Experiment gives Zr52.5Ti2.5Al15Ni10Cu20 (amorphous, bulk metallic glass) a Young's modulus of 92 GPa.
Experiment gives Rh a Young's modulus of 379.44 GPa.
Experiments find that Pr2Fe14B (isotropic material, 298 K) has a Young's modulus of 138 GPa.
Experiment gives Pt0.552Rh0.448 (30 wt% Rh, 1373 K) a Young's modulus of 202.8 GPa.
Experiments find that K (cubic, 298 K) has a Young's modulus of 2.25 GPa.
Experiments find that UO2 (ceramic, 1366 K) has a Young's modulus of 175 GPa.
Experiments find that Ge (p-type, 0.150 ohm m, along [111]) has a Young's modulus of 155 GPa.
Experiments find that EuPO4 (monazite) has a Young's modulus of 162 GPa.
Experiments find that Ag (polycrystal, hard-drawn wire, along wire axis) has a Young's modulus of 77.8 GPa.
Experiment gives Nb (annealed, 293 K) a Young's modulus of 103 GPa.
Experiments find that MgO (ceramic, sintered, low porosity, 296 K) has a Young's modulus of 330 GPa.
Experiment gives Ta (bcc, commercial purity) a Young's modulus of 186 GPa.